Laboratory data

## Ca3Al2(SiO4)3 (grossular garnet, isothermal, 1000 K)
Measured results
bulk modulus: 152 GPa

## Mg2SiO4 (forsterite, isothermal)
Measured results
bulk modulus: 123 GPa

## Re (isothermal, 298 K)
Measured results
bulk modulus: 372 GPa

## Dy (isothermal)
Measured results
bulk modulus: 39 GPa

## Ar (solid)
Measured results
bulk modulus: 2.7 GPa

## RbI (Fm-3m, rock-salt)
Measured results
bulk modulus: 10 GPa

## Sn
Measured results
bulk modulus: 52 GPa

## CaCO3 (R-3c, calcite)
Measured results
bulk modulus: 73 GPa

## SiC (ceramic, α, sintered, 293 K)
Measured results
bulk modulus: 203 GPa

## Si (isentropic)
Measured results
bulk modulus: 98 GPa

## LaB6
Measured results
bulk modulus: 173 GPa

## CoO (periclase group, adiabatic, from compression data, Birch-Murnaghan fit)
Measured results
bulk modulus: 185 GPa

## Be2SiO4 (phenakite, isothermal)
Measured results
bulk modulus: 201 GPa

## Fe2SiO4 (fayalite (olivine), adiabatic, 298 K)
Measured results
bulk modulus: 134 GPa

## Mg3Al2Si3O12 (pyrope)
Measured results
bulk modulus: 173 GPa

## BaO (Fm-3m, NaCl type, mean cation polyhedral modulus, equals crystal's by symmetry)
Measured results
bulk modulus: 69 GPa